{"formula": "SiO2 (at 589 nm, low tridymite (orthorhombic), least principal value)", "source": "experimental", "refractive index": 1.5}
{"formula": "Sm2SiO4 (at 589 nm, greatest principal value)", "source": "experimental", "refractive index": 1.9}